## Ti0.889Mo0.111 (Ti-20 wt% Mo alloy, 298 K)
Experimental results
shear modulus: 40 GPa